By experiment, one obtains for K3CuF6 (α-K3FeF6 type, for Cu, 298 K) an effective paramagnetic moment of 2.8 μB.

Measurements on LiCoPO4 (Pnma, for Co) yield an effective paramagnetic moment of 5.7 μB.

Measurements on Ni3Al (for Ni) yield an effective paramagnetic moment of 1 μB.

Measurements on Fe0.305Pt0.695 (per Fe atom, includes Pt contribution, superparamagnetic clusters, for Fe) yield an effective paramagnetic moment of 8.1 μB.

By experiment, one obtains for HoRh2Si2 (I4/mmm, ThCr2Si2 type, fit above 100 K, for Ho) an effective paramagnetic moment of 10.6 μB.

Measurements on K2OsBr6 (for Os, 298 K) yield an effective paramagnetic moment of 1.55 μB.

By experiment, one obtains for MnSe2 (Pa-3, pyrite, Curie-Weiss fit 200-475 K, for Mn) an effective paramagnetic moment of 5.93 μB.

Measurements on Cs2CoF6 (for Co, 298 K) yield an effective paramagnetic moment of 2.97 μB.

Measurements on Pd (fitted above 1000 K, for Pd) yield an effective paramagnetic moment of 1.82 μB.

By experiment, one obtains for Rb2Ni2O5 (tetragonal, for Ni) an effective paramagnetic moment of 1.7 μB.

By experiment, one obtains for GdB6 (for Gd) an effective paramagnetic moment of 8.01 μB.

Measurements on Pb(Fe0.5Nb0.5)O3 (polycrystal, perovskite, from Curie law above 220 K, for Fe) yield an effective paramagnetic moment of 5.93 μB.

Measurements on PCl4CrOCl4 (for Cr, 298 K) yield an effective paramagnetic moment of 1.91 μB.

By experiment, one obtains for FeS (for Fe) an effective paramagnetic moment of 5.5 μB.

By experiment, one obtains for GdPd2Si2 (I4/mmm, ThCr2Si2 type, for Gd) an effective paramagnetic moment of 8.1 μB.

Measurements on Tb3Al2 (for Tb) yield an effective paramagnetic moment of 10.1 μB.

Measurements on GdTe (for Gd, 100 to 500 K) yield an effective paramagnetic moment of 7.9 μB.

Measurements on CoGa1.5Rh0.5O4 (Fd-3m, spinel, quenched from 1073 K, for Co) yield an effective paramagnetic moment of 4.82 μB.

By experiment, one obtains for La0.8Sr1.2CoO4 (powder, K2NiF4 type, Curie-Weiss fit above 600 K, for Co) an effective paramagnetic moment of 4.14 μB.

By experiment, one obtains for UPd2Al3 (Curie-Weiss fit above 150 K, for U) an effective paramagnetic moment of 3.6 μB.

By experiment, one obtains for Ce (γ, for Ce, 90 to 293 K) an effective paramagnetic moment of 2.58 μB.

Measurements on VCl2(H2O)2 (for V, 298 K) yield an effective paramagnetic moment of 3.24 μB.

Measurements on TbCo2Si2 (I4/mmm, powder, ThCr2Si2 type, for Tb) yield an effective paramagnetic moment of 10.2 μB.

Measurements on Ce (metal, for Ce) yield an effective paramagnetic moment of 2.51 μB.